Experimental results

In the laboratory, CdS (donor, on S site, for Br) shows a defect level below the conduction band of 0.03 eV.